Tl₃SbS₃ is known to have a band gap of 1.8 eV.

Mo₆S₆Br₂ is a metal, with no band gap.